Values from experiment

| compound | magnetic order, lab-measured |
|---|---|
| UNi2Al3 (incommensurate spin-density-wave type) | antiferromagnetic |
| Dy (P63/mmc, hcp, helical antiferromagnet at intermediate temperatures) | ferromagnetic |
| Fe2O3 (R-3c, hematite, below Morin transition at -10 C; weakly canted in c-plane above it) | antiferromagnetic |
| O2 (solid) | antiferromagnetic |
| La0.5Sr1.5MnO4 (layered perovskite, charge and orbital ordered) | antiferromagnetic |
| Fe1.3Ti0.7O3 (ilmenohematite) | ferrimagnetic |
| LuTiO3 (orthorhombic) | ferromagnetic |
| YBa2Cu3O6.38 | antiferromagnetic |
| Fe2O3 (maghemite (γ, cubic)) | ferrimagnetic |
| LaKMn0.9Fe0.1MoO6 (P222, polycrystal, orthorhombic double perovskite) | ferromagnetic |
| MnTe2 (Pa-3, pyrite, 4.2 K) | antiferromagnetic |
| TlCr3Se5 (powder) | antiferromagnetic |
| La0.333Sr0.667FeO3 (perovskite) | antiferromagnetic |
| HoMo6S8 (Chevrel phase, oscillatory) | ferromagnetic |
| Tb (below about 223 K; helical antiferromagnetic above) | ferromagnetic |
| Fe (bulk) | ferromagnetic |
| Fe0.69Ga1.37O3 (amorphous, film, 4.2 K) | ferromagnetic |
| Er (P63/mmc, hcp, conical, below about 20 K) | ferromagnetic |
| BiFeO3 (rhombohedrally distorted perovskite, G-type) | antiferromagnetic |
| CrF3 (R-3c, canted, weak ferromagnetic moment) | antiferromagnetic |
| SmCrO3 (orthorhombic) | antiferromagnetic |
| PbFe0.5Ta0.5O3 (G-type) | antiferromagnetic |
| TbNiC2 (non-collinear) | antiferromagnetic |
| CeAl (CeAl type) | antiferromagnetic |